Experimental results

formula, source, static permittivity
"PrBa2SbO6 (Fm-3m, at 1 MHz)", lab-measured, 14.21
"BaTiO3 (tetragonal, single-domain, constant stress (free), along a, 298 K)", lab-measured, 4100
"AlSbO4 (ceramic, at 4 GHz)", lab-measured, 6.3
"LiTaO3 (3m, 1-50 kHz, stoichiometric, along c)", lab-measured, 48
"GaAs (linear extrapolation to 0 K from data above 100 K, 0 K)", lab-measured, 12.35
"NH4H2AsO4 (constant stress (unclamped), along c)", lab-measured, 14
LiTaO3 (X-112° Y cut), lab-measured, 43
"KAl2(AlSi3O10)(OH)2 (muscovite, at 100 Hz-3 GHz, 299 K)", lab-measured, 5.4
"YbMnO3 (hexagonal, approximate, grown from Bi2O3 melt, along c, 298 K)", lab-measured, 20
"K0.5Na0.5NbO3 (ceramic, perovskite, air-fired, 298 K)", lab-measured, 290
"HfO2 (film, solution-processed, annealed at 450 C)", lab-measured, 18.8
"RbI (Fm-3m, NaCl structure, 200 K)", lab-measured, 4.79
"SiO2 (amorphous, silica glass, at 1 kHz to 1 MHz)", lab-measured, 3.8
AlN (packaging-grade ceramic), lab-measured, 8.5
"Hf0.45Zr0.55O2 (film, approximate, ALD film with tuned oxygen vacancies near morphotropic phase boundary, 1 kHz, 298 K)", lab-measured, 67
"Ba0.5Sr0.5TiO3 (film, 500 nm thick film, Au and Pt electrodes)", lab-measured, 467